Laboratory data

Experiment gives VP2 (C2/m, As2Nb (Ge2Os) type, shortest, for V-V) a bond length of 2.79 Å.

Experiment gives KMnF3 (Pnma, orthorhombic, distorted perovskite, Mn-F(2) in distorted octahedron, for Mn-F, 65 K) a bond length of 2.12 Å.

Experiments find that ZrB12 (Fm-3m, powder, UB12 type, for Zr-B) has a bond length of 2.761 Å.

Experiment gives Tb (for Tb-Tb) a bond length of 3.508 Å.

Experiments find that InNb3Te4 (Nb3Te4 type, intrachain distance in zigzag chains, for Nb-Nb) has a bond length of 2.97 Å.

Experiments find that Sr2MnO4 (I4/mmm, powder, β, K2NiF4 type, four short bonds of elongated octahedron, for Mn-O) has a bond length of 1.89 Å.

Experiments find that NaHF2 (symmetric hydrogen bond, for F-H) has a bond length of 1.13 Å.

Experiment gives BaCrO3 (P63/mmc, 4H, Cr-O(1), for Cr-O) a bond length of 1.934 Å.

Experiment gives MoAlP2O9 (P4/ncc, for Al-O) a bond length of 1.73 Å.

Experiment gives Th (for Th-Th) a bond length of 3.59 Å.

Experiments find that Al2S3 (P61, four-coordinate Al, for Al-S) has a bond length of 2.248 Å.

Experiment gives MnP4 (P-1, 2L triclinic, average of the six M-P bonds, for Mn-P) a bond length of 2.273 Å.